composition & method & electron mass [m_e] \\
\hline
AgBr (Fm-3m) & experiment & 0.29 \\